formula, source, diffusion coefficient [cm²/s]
"Fe (α, dilute solid solution, for H, 1073 K)", experimental, 0.00021
"Ni (for H, 308 K)", experimental, 1.6e-09
"Si (extrinsic p-type, doped with 8e19 B per cm3, for Fe, 973 K)", experimental, 2.4e-07
"GaAs (Si-doped, n-type, 3e18 cm-3 electrons as grown, for Ga, 1145 K)", experimental, 3.67e-15
"Cu0.983In0.017 (intrinsic diffusion coefficient, for In, 1043 K)", experimental, 4.8e-10
"Pu (1.7 at% Mg, for Mg, 748 K)", experimental, 1.3e-10
"SiO2 (amorphous, for H2O, 1273 K)", experimental, 7e-10
"Fe0.6Ni0.4 (self-diffusion (tracer) coefficient in homogeneous alloy, for Fe, 1473 K)", experimental, 1.7e-10
"Si (for P, 1373 K)", experimental, 3.8e-13
"U (polycrystal, γ, self-diffusion, 234U tracer, zero applied pressure, for U, 1173 K)", experimental, 1.4e-08
"Co0.355Ni0.354Fe0.291 (fcc, main ternary interdiffusion coefficient, Fe solvent-fixed frame, for Ni, 1588 K)", experimental, 7.3e-10
"NaCl (for I, 973 K)", experimental, 4e-09
"Pd0.448Au0.283Ag0.271 (ternary interdiffusion coefficient, direct term, Ag as dependent component, for Au, 1198 K)", experimental, 4e-11
"Au (lattice diffusion, under electric current, for Ag, 1077 K)", experimental, 5.2e-10
"SiO2 (amorphous, literature values vary by orders of magnitude with concentration and ambient, for P, 1373 K)", experimental, 1.4e-15
"SiO2 (amorphous, molecular diffusion, for O2, 1273 K)", experimental, 6.25e-09
"Fe (diffusion zone beneath boride layer, for B, 1253 K)", experimental, 1.82e-07
"Si (typical rounded value, for P, 1373 K)", experimental, 2e-13
"Si (for V, 1429 K)", experimental, 3e-08
"Cu0.72Zn0.28 (for Zn, 973 K)", experimental, 2.67e-10
"Cr0.090Ni0.367Co0.543 (austenitic (fcc), ternary interdiffusion, diagonal coefficient, solvent as dependent component, for Cr, 1573 K)", experimental, 1.23e-09
"Pt (13.9 at% Cu initial concentration, for Cu, 1674 K)", experimental, 1.7e-09
"H0.08Nb2O5 (film, chemical diffusion coefficient, for H)", experimental, 5.2e-07
"Pb (initial concentration 2 at% Tl, for Tl, 558 K)", experimental, 3.1e-10
"Ti0.9671Ni0.0329 (Im-3m, β, for Ti, 1184.15 K)", experimental, 2.29e-09
"Cu2O (for S, 1273 K)", experimental, 8.9e-09
"Zr (P63/mmc, α, for Ni, 971 K)", experimental, 1.7e-07
"PbI2 (for Pb, 420 K)", experimental, 1.35e-15
"Sc (polycrystal, β, for Fe, 1702 K)", experimental, 2.6e-05
"Co0.311Ni0.656Fe0.033 (fcc, main ternary interdiffusion coefficient, Fe solvent-fixed frame, for Ni, 1588 K)", experimental, 8.8e-10
"Cd0.23Hg0.77Te (individual chemical diffusion coefficient in CdTe/HgTe couple, Te excess, for Hg, 863 K)", experimental, 1e-09
"Ti (P63/mmc, α, hexagonal close-packed, for Al, along c, 1036 K)", experimental, 2.14e-15